Laboratory data

Mg3Sb2 (mean over 17-100 C, 290 to 373 K) by measurement -> heat capacity 120 J/(mol K)
Gd (peak near magnetic transition, constant field, quoted for 1 T field change, 293 K) by measurement -> heat capacity 47.2 J/(mol K)
Se (black hexagonal) by measurement -> heat capacity 25.4 J/(mol K)
W (bcc) by measurement -> heat capacity 24.7 J/(mol K)
AuI (323 K) by measurement -> heat capacity 58.6 J/(mol K)
Ho (P63/mmc, hcp, 293 K) by measurement -> heat capacity 26.9 J/(mol K)
Cd by measurement -> heat capacity 26.21 J/(mol K)
Pb (fcc, room temperature or 0-100 C mean) by measurement -> heat capacity 26.5 J/(mol K)
TaC0.81 (ordered, ordered carbon vacancies, 300 K) by measurement -> heat capacity 33.98 J/(mol K)
Sb (trigonal, 300 K) by measurement -> heat capacity 25 J/(mol K)
AlN (ceramic, AlN > 97%) by measurement -> heat capacity 32 J/(mol K)
Mg by measurement -> heat capacity 24.79 J/(mol K)
CaMg(CO3)2 (dolomite, 298 K) by measurement -> heat capacity 157.53 J/(mol K)
CaCO3 (powder, precipitated filler grade) by measurement -> heat capacity 88 J/(mol K)
Cs (Im-3m, bcc, 298 K) by measurement -> heat capacity 31.9 J/(mol K)
BeO (P63mc, ceramic, wurtzite) by measurement -> heat capacity 26.16 J/(mol K)